| formula | unit cell, lab-measured |
|---|---|
| Mn(OH)2 (P-3m1, CdI2 type (C6)) | a = 3.33 Å |